Measured properties

## NH4HCO3 (Pccn, teschemacherite, non-hydroxyl oxygen, for C-O)
Measured results
bond length: 1.255 Å

## ZrBr4 (shortest (terminal) of three M-X distances in the MX6 octahedron, for Zr-Br)
Measured results
bond length: 2.461 Å

## CaCu1.75P2 (I4/mmm, ThCr2Si2 type, for Cu-P)
Measured results
bond length: 2.38 Å

## Mn0.33NbS2 (P6322, longer of two Nb-S distances, for Nb-S)
Measured results
bond length: 2.508 Å

## GeO2 (P42/mnm, rutile, mean of Ge-O distances, for Ge-O)
Measured results
bond length: 1.88 Å

## V2GeC (P63/mmc, H-phase, for V-V)
Measured results
bond length: 2.73 Å

## Be(PO3)2 (III, mean over all PO4 tetrahedra, for P-O)
Measured results
bond length: 1.52 Å

## LaPd3S4 (Pm-3n, powder, NaPt3O4 type, for La-S)
Measured results
bond length: 2.9184 Å

## HgO (Pnma, orthorhombic, within chains, for Hg-O)
Measured results
bond length: 2.03 Å

## K3W2Cl9 (for W-W)
Measured results
bond length: 2.409 Å

## KH2PO4 (Fdd2, low-temperature orthorhombic, P-O(H) to hydroxyl oxygen, for P-O, 77 K)
Measured results
bond length: 1.583 Å

## IrSb (NiAs type, for Ir-Sb)
Measured results
bond length: 2.7 Å

## Ba2CuF6 (C2/m, two short bonds of compressed octahedron; structure possibly an average without superstructure, for Cu-F)
Measured results
bond length: 1.85 Å

## CaMg(CO3)2 (R-3, dolomite, for Ca-O)
Measured results
bond length: 2.381 Å

## HoAl3 (R-3m, powder, HoAl3 type, for Al-Al)
Measured results
bond length: 2.81 Å

## Co2P2O7 (α, mean over all PO4 tetrahedra, for P-O)
Measured results
bond length: 1.534 Å

## Nb3Cl5O2 (Pmmn, within Nb3 cluster, O-bridged edges, for Nb-Nb)
Measured results
bond length: 2.709 Å

## AgI (four-coordinated (tetrahedral) form, for Ag-I)
Measured results
bond length: 2.81 Å

## Pb (cF4, for Pb-Pb, 298 K)
Measured results
bond length: 3.5 Å

## CuAs2O4 (P42/mbc, trippkeite, terminal oxygen, for As-O)
Measured results
bond length: 1.765 Å

## Cu3AsS4 (enargite, Cu(2) site, shortest, for Cu-S)
Measured results
bond length: 2.31 Å

## Mo3Te4 (mean distance within Mo6 cluster, for Mo-Mo)
Measured results
bond length: 2.73 Å

## SiO2 (low cristobalite, mean Si-O distance, for Si-O)
Measured results
bond length: 1.59 Å

## CaPtO3 (Cmcm, post-perovskite (CaIrO3 type), average over octahedron, for Pt-O)
Measured results
bond length: 2.017 Å